Reported measurements

By experiment, one obtains for Ge (Fd-3m, diamond, L minimum, transverse) an electron mass of 0.082 m_e.
By experiment, one obtains for GaAs0.99957N0.00043 (film, 30 K) an electron mass of 0.074 m_e.
By experiment, one obtains for CdTe (density-of-states) an electron mass of 0.1 m_e.
Measurements on GaAs (Gamma valley) yield an electron mass of 0.065 m_e.
Measurements on Si (density-of-states, 300 K) yield an electron mass of 1.09 m_e.
By experiment, one obtains for Si (conductivity (optical) mass) an electron mass of 0.259 m_e.
By experiment, one obtains for InSb an electron mass of 0.0125 m_e.
By experiment, one obtains for InSb (2.8e+18 carriers per cm³, optical mass, degenerate n-type, Te-doped, 298 K) an electron mass of 0.04 m_e.
By experiment, one obtains for InP (central valley, 300 K) an electron mass of 0.08 m_e.
Measurements on SiC (film, 3C, n-type, epitaxial on silicon, transverse) yield an electron mass of 0.247 m_e.
By experiment, one obtains for PbSe (Fm-3m, NaCl type, longitudinal, 300 K) an electron mass of 0.095 m_e.
Measurements on CdTe (average weighted mass) yield an electron mass of 0.11 m_e.